Laboratory data

Al(PO3)3 (tetragonal, 298 K) by measurement -> density 2.779 g/cm³
AgGaGe5S12 (orthorhombic) by measurement -> density 3.3373 g/cm³
MgSiO3 (monoclinic, 298 K) by measurement -> density 3.19 g/cm³
Bi4TeS2 (joseite) by measurement -> density 8.1 g/cm³
TlGaSn2Se6 (trigonal, X-ray density) by measurement -> density 5.6301 g/cm³
Ca2(HSiO4)(OH) (α-dicalcium silicate hydrate, orthorhombic) by measurement -> density 2.8 g/cm³
CaCO3 (Pnma, aragonite, pure) by measurement -> density 2.947 g/cm³
SmBa2NbO6 (Fm-3m) by measurement -> density 6.666 g/cm³
GeSTe (β, after shock compression) by measurement -> density 4.7 g/cm³
Rb2S (cubic, 298 K) by measurement -> density 2.91 g/cm³
BaSO4 (Pnma, barite, calculated from X-ray cell) by measurement -> density 4.48 g/cm³
NiTe1.4 (powder) by measurement -> density 7.96 g/cm³
Al2O3 (corundum, sapphire) by measurement -> density 3.99 g/cm³
MgNH4AsO4(H2O)6 (Pmn21) by measurement -> density 1.95 g/cm³
CuGaO2 by measurement -> density 6.034 g/cm³
Nd (298 K) by measurement -> density 7.004 g/cm³